Measured properties

Zn (polycrystal, hot-rolled, along the rolling grain, 298 K) | lab-measured | linear thermal expansion coefficient 32.4 10⁻⁶/K
CaCO3 (calcite, along c) | lab-measured | linear thermal expansion coefficient 25.14 10⁻⁶/K
Cu (polycrystal, cast) | lab-measured | linear thermal expansion coefficient 16.7 10⁻⁶/K
Al2TiO5 (pseudobrookite, Bbmm setting, along b) | lab-measured | linear thermal expansion coefficient 20.5 10⁻⁶/K
Sc (P63/mmc, α, hcp, polycrystalline average, 297 K) | lab-measured | linear thermal expansion coefficient 10.2 10⁻⁶/K
Ca0.8Lu0.2F2.2 (doped with 1% Ce) | lab-measured | linear thermal expansion coefficient 14.3 10⁻⁶/K
MgCr2O4 (spinel, listed for 800 °C) | lab-measured | linear thermal expansion coefficient 7.2 10⁻⁶/K
ZrO2 (ceramic, sintered, approximate) | lab-measured | linear thermal expansion coefficient 11 10⁻⁶/K